composition & method & density [g/cm³] \\
\hline
Gd3Fe28.0Cr1.0 (C2/m, powder) & experiment & 7.985 \\
FeO (298 K) & experiment & 5.86 \\
Tl4GeSe4 (calculated from X-ray cell) & experiment & 7.644 \\
Ca2P2O7 (P21/c, α, X-ray density) & experiment & 2.95 \\